Laboratory data

## NaNbGeO5 (low-temperature CaTiSiO5 type)
Lab-measured results
unit cell: a = 6.798 Å, b = 8.913 Å, c = 7.523 Å

## FeO2H (β)
Lab-measured results
unit cell: a = 10.581 Å, c = 3.036 Å

## NaY(MoO4)2 (I41/a, scheelite)
Lab-measured results
unit cell: a = 5.198 Å

## LiKZnS2 (tetragonal)
Lab-measured results
unit cell: a = 3.998 Å, c = 13.262 Å

## Ca2NaAl2(PO4)2F4(OH)(H2O)2 (morinite)
Lab-measured results
unit cell: a = 9.454 Å, b = 10.692 Å, c = 5.444 Å

## Na1.25Al11O17.125 (P63/mmc, β-alumina)
Lab-measured results
unit cell: c = 22.528 Å

## CaSO4(H2O)0.5 (bassanite)
Lab-measured results
unit cell: c = 12.72 Å

## ZnO (P63mc, film, wurtzite, sol-gel, annealed at 800 C)
Lab-measured results
unit cell: a = 3.241 Å, c = 5.185 Å

## Mg2Th (Fd-3m, C15, 1073 K)
Lab-measured results
unit cell: a = 8.587 Å

## KBrO3 (R3m)
Lab-measured results
unit cell: a = 6.014 Å, c = 8.156 Å

## Fe2Al9Si4O22(OH)2 (staurolite, 298 K)
Lab-measured results
unit cell: a = 7.9 Å, b = 16.65 Å, c = 5.63 Å

## TiS2 (octahedral)
Lab-measured results
unit cell: a = 3.405 Å, c = 5.69 Å

## MgNH4P3O9 (orthorhombic, Pmcn setting)
Lab-measured results
unit cell: a = 7.22 Å, b = 12.04 Å, c = 9.33 Å

## Ti2O3F (P42/mnm, rutile)
Lab-measured results
unit cell: a = 4.63 Å, c = 2.96 Å

## Pt3Ge2 (orthorhombic, MnP-type superstructure)
Lab-measured results
unit cell: a = 7.544 Å, b = 3.423 Å, c = 12.236 Å

## CsBF4 (orthorhombic)
Lab-measured results
unit cell: a = 7.647 Å, b = 9.675 Å, c = 5.885 Å

## KAlSi3O8 (triclinic, C-centred cell, K-exchanged feldspar, about 99 mol% Or)
Lab-measured results
unit cell: a = 8.588 Å, b = 12.973 Å, c = 7.228 Å

## IrAsSb (arsenopyrite, 298 K)
Lab-measured results
unit cell: a = 6.35 Å, b = 6.3 Å, c = 6.41 Å

## Pb2SnO4 (tetragonal)
Lab-measured results
unit cell: a = 8.738 Å

## U50Rh15Ni35 (Fd-3m, NaTl type)
Lab-measured results
unit cell: a = 6.35 Å

## K2OsBr6 (Fm-3m, I1_1 type, cubic)
Lab-measured results
unit cell: a = 10.37 Å

## Nd2CuO4 (I4/mmm, T')
Lab-measured results
unit cell: a = 3.934 Å

## CeP (Fm-3m, NaCl type)
Lab-measured results
unit cell: a = 5.897 Å

## K2Mn(SO4)2(H2O)4 (leonite type)
Lab-measured results
unit cell: b = 9.57 Å